- Bi4Ti3O12 (ceramic, oxidised in H2O2, relaxation activation energy, for O): vacancy migration energy (measured) 0.73 eV
- NiAl: vacancy migration energy (measured) 2.1 eV
- LiCl (positive ion vacancy, for Li): vacancy migration energy (measured) 0.41 eV
- Fe0.986Mn0.014 (effective value in dilute alloy, from dislocation loop growth): vacancy migration energy (measured) 1.5 eV
- MgO (from anion diffusion, impurity-controlled, for O): vacancy migration energy (measured) 2.61 eV
- KBr (anion vacancy motion enthalpy, for Br): vacancy migration energy (measured) 0.9 eV
- RbCl (for Rb): vacancy migration energy (measured) 0.54 eV
- LiCl (cation vacancy, migration enthalpy, for Li): vacancy migration energy (measured) 0.39 eV
- SrF2 (Fm-3m, fluorite, for F): vacancy migration energy (measured) 0.59 eV
- Ta (Im-3m, bcc): vacancy migration energy (measured) 1.1 eV
- KBr (for K): vacancy migration energy (measured) 0.68 eV
- Pt (for Pt): vacancy migration energy (measured) 1.43 eV